Measured properties

## Co2VO4
Measured results
magnetic order: ferrimagnetic

## BiFeO3 (R3c, rhombohedral perovskite, G-type, canted, incommensurate spin cycloid)
Measured results
magnetic order: antiferromagnetic

## BaFe12O19 (M-type)
Measured results
magnetic order: ferrimagnetic

## NiZrF6(H2O)6 (NiSnCl6(H2O)6 type, trigonal)
Measured results
magnetic order: ferromagnetic

## Cr2Ge2Te6 (R-3)
Measured results
magnetic order: ferromagnetic

## BaMn2Fe16O27 (W-type hexagonal ferrite)
Measured results
magnetic order: ferrimagnetic

## UOS (tetragonal)
Measured results
magnetic order: antiferromagnetic

## Ni85.05P14.95 (amorphous, weak itinerant)
Measured results
magnetic order: ferromagnetic

## Bi2NiMnO6 (double perovskite)
Measured results
magnetic order: ferromagnetic

## CsMnF4(H2O)2 (3-d order with some canting)
Measured results
magnetic order: antiferromagnetic

## NpOs2 (Fd-3m, MgCu2 type)
Measured results
magnetic order: ferromagnetic

## LaFeO3 (weak ferromagnetism when field-cooled)
Measured results
magnetic order: antiferromagnetic

## SrFe12O19 (M-type hexagonal ferrite)
Measured results
magnetic order: ferrimagnetic

## Mn2Bi2Te5 (P-3m1)
Measured results
magnetic order: antiferromagnetic

## LuFeO3 (Pnma, distorted perovskite, slightly canted, weak net moment)
Measured results
magnetic order: antiferromagnetic

## Fe2O3 (R-3c, α, below 250 K, spins along the crystal axis)
Measured results
magnetic order: antiferromagnetic